Measured properties

Q: What Schottky barrier for electrons has been measured for SiO2 (amorphous, film, photoelectric threshold, metal into oxide, with Mo, 300 K)?
A: 3.4 eV.